LaPO4 (P21/c, monazite, 1273 K) by measurement -> linear thermal expansion coefficient 10.5 10⁻⁶/K
W (873 K) by measurement -> linear thermal expansion coefficient 4.41 10⁻⁶/K
BaO (293 to 1148 K) by measurement -> linear thermal expansion coefficient 17.8 10⁻⁶/K
W (annealed, mean over range, 293 to 1273 K) by measurement -> linear thermal expansion coefficient 5.2 10⁻⁶/K
SiO2 (amorphous, vitreous silica, 600 K) by measurement -> linear thermal expansion coefficient 0.55 10⁻⁶/K
BaCrO4 (along c) by measurement -> linear thermal expansion coefficient 20.4 10⁻⁶/K
Gd2Fe16.5Cr0.5 (P63/mmc, Th2Ni17 type, anomalous, near magnetic ordering, along c, 472 to 592 K) by measurement -> linear thermal expansion coefficient -30.9 10⁻⁶/K
SiO2 (amorphous, film, CVD from SiH4 + O2 at 450 C) by measurement -> linear thermal expansion coefficient 0.64 10⁻⁶/K
SiC (α, particles) by measurement -> linear thermal expansion coefficient 4.3 10⁻⁶/K
La2O3 (ceramic, 298 to 373 K) by measurement -> linear thermal expansion coefficient 8 10⁻⁶/K
HfO2 by measurement -> linear thermal expansion coefficient 5.9 10⁻⁶/K
BaYCo2O6 (double perovskite, oxygen-deficient (O6-delta), wide-range average, may include chemical expansion, 353 to 1173 K) by measurement -> linear thermal expansion coefficient 15.8 10⁻⁶/K